Task: give the experimental result for KAl3Si3O10(OH)2 (muscovite, relative to metallic iron; Fe3+ impurity, cis octahedral site, for Fe, 78 K).
Answer: isomer shift 0.47 mm/s

Q: What isomer shift has been measured for FeOOH (Pnma, goethite, against alpha-Fe; well-crystallized natural goethite in desert soil, for Fe)?
A: 0.37 mm/s.